composition & method & diffusion prefactor D0 [cm²/s] \\
\hline
Fe (Im-3m, bcc, paired with paramagnetic Q 225.5 kJ/mol, for Mo) & experiment & 0.79 \\
Fe0.947V0.053 (polycrystal, for Fe, 1173 to 1466 K) & experiment & 1.87 \\
Ti (polycrystal, β, for U, 1173 to 1673 K) & experiment & 0.00051 \\
Pd0.98V0.02 (for T) & experiment & 0.0047 \\
Ni0.992Nb0.008 (for Ni, 1303 to 1503 K) & experiment & 0.12 \\
Co (for Ni, 1045 to 1321 K) & experiment & 0.34 \\
Al (lattice self-diffusion, for Al) & experiment & 1.86 \\
Ta (Im-3m, bcc, for N) & experiment & 0.004 \\